Measured properties

formula, source, size of the conduction band offset [eV]
"ZrO2 (film, ultrathin film grown by atomic layer deposition, with Si, ZrO2's edge is higher)", experimental, 0.8
"SiC (P63mc, (0001) face, 6H, with SiO2, SiO2's edge is higher)", experimental, 2.95
"SiC (F-43m, (001) face, 3C, with SiO2, SiO2's edge is higher)", experimental, 3.6
"Si (thermally grown amorphous oxide on silicon, with SiO2, SiO2's edge is higher)", experimental, 3.2